Laboratory data

## Fe0.75Al0.125Si0.125 (Fm-3m, D03)
Experimental results
unit cell: a = 5.71 Å